Experiments find that Pt ((100) face, initial desorption energy, strongest binding state, for CO) has a heat of adsorption of 134 kJ/mol.